Experiment gives ZnO (substitutional (aligned) Ag, ion implanted, for Ag, along c, 1123 to 1323 K) an activation energy of diffusion of 0.91 eV.
Experiments find that Pd (for H) has an activation energy of diffusion of 0.2489 eV.
Experiments find that GaAs (for Fe, 1123 to 1423 K) has an activation energy of diffusion of 1.8 eV.
Experiment gives CoO (chemical diffusion coefficient, for Co, 1073 to 1313 K) an activation energy of diffusion of 1.0255 eV.
Experiment gives Nb (for Nb) an activation energy of diffusion of 4.15 eV.
Experiments find that Zn (P63/mmc, polycrystal, hcp, for Zn, 598 to 678 K) has an activation energy of diffusion of 0.88 eV.
Experiment gives Si (for P, 1373 to 1623 K) an activation energy of diffusion of 3.7 eV.
Experiments find that NaCl (highly doped with 600 ppm CaCl2, for Ca) has an activation energy of diffusion of 0.87 eV.
Experiment gives Cr (bcc, for Cr) an activation energy of diffusion of 4.6 eV.
Experiments find that Pb0.917Sn0.083 (for Sn) has an activation energy of diffusion of 0.97 eV.
Experiment gives Si (amorphous, film, self-diffusion, sputter deposited, for Si) an activation energy of diffusion of 4.4 eV.
Experiments find that Si (low dopant concentration, below 1e18 cm-3, for B) has an activation energy of diffusion of 3.46 eV.
Experiments find that ZnS (for Zn, 1198 to 1213 K) has an activation energy of diffusion of 1.5 eV.
Experiment gives Fe (Im-3m, α, ferromagnetic range, for Cu) an activation energy of diffusion of 2.53 eV.
Experiments find that Ni (below Curie point, for D, 523 to 623 K) has an activation energy of diffusion of 0.417 eV.
Experiment gives Si (for Au) an activation energy of diffusion of 0.39 eV.
Experiments find that Si (intrinsic doping conditions, for P) has an activation energy of diffusion of 3.68 eV.
Experiments find that Cu2O (oxide layer during growth on copper, for Cu, 1073 to 1273 K) has an activation energy of diffusion of 1.6045 eV.
Experiments find that CaO (extrinsic, doped with 0.001% Al, for Ca) has an activation energy of diffusion of 1.5 eV.
Experiment gives Zn (P63/mmc, hcp, self-diffusion, for Zn, in the basal plane) an activation energy of diffusion of 1 eV.
Experiment gives Si (interstitial Cu, for Cu, 273 to 1173 K) an activation energy of diffusion of 0.18 eV.
Experiment gives Si (intrinsic diffusion, low doping, for As) an activation energy of diffusion of 4.1 eV.
Experiment gives Pd (Fm-3m, fcc, for H) an activation energy of diffusion of 0.23 eV.
Experiments find that SiO2 (amorphous, ion implanted, N2 anneal, for As) has an activation energy of diffusion of 4.7 eV.
Experiment gives GaAs (for Sn, 1073 to 1273 K) an activation energy of diffusion of 2 eV.
Experiments find that PbSe (film, sample D, for H, 294 to 369 K) has an activation energy of diffusion of 0.36 eV.
Experiments find that CoAl2O4 (spinel, for Co, 1273 to 1673 K) has an activation energy of diffusion of 3.69 eV.
Experiment gives Ni (dilute solute, chemical diffusion, for Ti) an activation energy of diffusion of 2.6429 eV.
Experiments find that BaO (below 1350 K, extrinsic, neutral mechanism via interstitial Ba, for Ba) has an activation energy of diffusion of 0.44 eV.
Experiment gives SiO2 (amorphous, film, Cu ion drift mobility under 1 MV/cm, thermal oxide, for Cu, 523 to 623 K) an activation energy of diffusion of 0.92 eV.
Experiment gives Si (for He, 1373 to 1473 K) an activation energy of diffusion of 1.26 eV.
Experiment gives Cu2O (in growing oxide scale on Cu, with vacancy concentration gradient, for Cu, 1073 to 1273 K) an activation energy of diffusion of 1.6045 eV.